Reported measurements

[experimental] TiO2 (anatase, 298 K): hole mass = 0.8 m_e
[experimental] InP (cubic (Td), light holes): hole mass = 0.12 m_e
[experimental] Ge (Fd-3m, diamond, heavy holes): hole mass = 0.284 m_e
[experimental] PbS (Fm-3m, rock salt, L valley, longitudinal, 4.2 K): hole mass = 0.105 m_e